Reported measurements

HfRe2 (P63/mmc, C14) | measured | unit cell a = 5.26 Å, c = 8.61 Å
CoSn1.5Te1.5 (skutterudite, pseudocubic cell) | measured | unit cell a = 9.13 Å
La0.95Tb0.05NbO4 (powder, monoclinic) | measured | unit cell a = 5.55 Å, b = 11.49 Å, c = 5.2 Å
Fe1.7Ge (P63/mmc, NiAs type) | measured | unit cell a = 4.02 Å, c = 5 Å
Gd5Si2Ge2 (polycrystal, monoclinic Gd5Si2Ge2 type, P112_1/a setting, unique axis c, gamma 93.15 deg, 298 K) | measured | unit cell a = 7.57 Å, b = 14.77 Å, c = 7.76 Å
FeSe2 (orthorhombic) | measured | unit cell a = 4.84 Å, b = 5.74 Å, c = 3.6 Å
Os2Be17 (P6/mmm, hexagonal) | measured | unit cell a = 4.22 Å
PuOCl (P4/nmm, PbFCl type) | measured | unit cell a = 4.01 Å
PrBa2Cu2.55Ga0.45O7 (ceramic, oxygen content 7-δ) | measured | unit cell a = 3.92 Å, b = 3.93 Å, c = 11.7 Å
Li (cI2, 298 K) | measured | unit cell a = 3.51 Å
(NH4)Fe3(SO4)2(OH)6 (ammoniojarosite, synthetic) | measured | unit cell c = 17.49 Å
EuLa2S4 (I-43d, Th3P4 type) | measured | unit cell a = 8.74 Å